Measured properties

- AlN (ceramic, commercial substrate): linear thermal expansion coefficient (measured) 4.5 10⁻⁶/K